Measured properties

Measurements on Al2SiO5 (Pnnm, at 589 nm, andalusite, middle principal value) yield a refractive index of 1.64.